By experiment, one obtains for Ge (for Ge, 808 to 1177 K) a diffusion prefactor D0 of 13.2 cm²/s.

By experiment, one obtains for Fe (Fm-3m, polycrystal, γ, for Co, 1411 to 1613 K) a diffusion prefactor D0 of 1.25 cm²/s.

Measurements on Fe (Im-3m, bcc, interstitial solute, for C) yield a diffusion prefactor D0 of 0.02 cm²/s.

By experiment, one obtains for CdSe (self-diffusion, Se-saturated, for Cd, 1033 to 1212 K) a diffusion prefactor D0 of 0.33 cm²/s.

Measurements on Si (intrinsic, inert ambient, for As, 1223 to 1423 K) yield a diffusion prefactor D0 of 35.3 cm²/s.

Measurements on U (γ, for H, 1020 to 1250 K) yield a diffusion prefactor D0 of 0.019 cm²/s.

By experiment, one obtains for Fe (Im-3m, α (bcc), 0.8-2.5 wt% Ti, for Ti, 1348 to 1498 K) a diffusion prefactor D0 of 3.15 cm²/s.

By experiment, one obtains for Fe (α and δ, chemical diffusion, for Sn, 1183 to 1680 K) a diffusion prefactor D0 of 0.931 cm²/s.

By experiment, one obtains for Zr (α, for H, 578 to 883 K) a diffusion prefactor D0 of 0.0007 cm²/s.

Measurements on Si (intrinsic, for In) yield a diffusion prefactor D0 of 269 cm²/s.

By experiment, one obtains for W (0.04 at.% Fe, for Fe, 2200 to 2800 K) a diffusion prefactor D0 of 11.5 cm²/s.

Measurements on Ta (about 0.1 wt% C, for C, 873 to 2873 K) yield a diffusion prefactor D0 of 0.00278 cm²/s.

By experiment, one obtains for Si (neutral-vacancy component of diffusivity, for In) a diffusion prefactor D0 of 0.785 cm²/s.

Measurements on CdTe (for Au) yield a diffusion prefactor D0 of 0.009 cm²/s.

Measurements on Cu (for Fe, 733 to 1343 K) yield a diffusion prefactor D0 of 1.36 cm²/s.

By experiment, one obtains for Tl (for Tl, along c, 423 to 548 K) a diffusion prefactor D0 of 0.4 cm²/s.

Measurements on U0.3Zr0.7 (γ, chemical interdiffusion, for U-Zr, 1223 to 1348 K) yield a diffusion prefactor D0 of 5.5e-05 cm²/s.

Measurements on CdS (for Au, 573 to 973 K) yield a diffusion prefactor D0 of 91 cm²/s.

By experiment, one obtains for Au (chemical diffusion, dilute, for H, 773 to 1213 K) a diffusion prefactor D0 of 0.00056 cm²/s.

Measurements on SiO2 (amorphous, for O) yield a diffusion prefactor D0 of 0.00027 cm²/s.

Measurements on Si (listed as H2, for H) yield a diffusion prefactor D0 of 0.0094 cm²/s.

Measurements on Fe (γ, for H) yield a diffusion prefactor D0 of 0.019 cm²/s.

By experiment, one obtains for Cu9Al4 (film, γ2, from interdiffusion in Cu-Al thin-film double layers, for Al, 433 to 523 K) a diffusion prefactor D0 of 0.0017 cm²/s.

Measurements on Fe0.9948Ni0.0052 (polycrystal, γ, for Ni) yield a diffusion prefactor D0 of 1.09 cm²/s.